How wide is the energy gap in Cs2ZnSn3Se8? It's 2.12 eV. The energy gap in Cs4CuSb2Cl12 amounts to around 1.0 eV.